| Material | Band-gap energy (eV) |
|---|---|
| HgMg | 0 |
| Mg2SnS4 | 2.05 |
| Mg3N2 | 2.8 |
| Mg2Ge | 0.54 |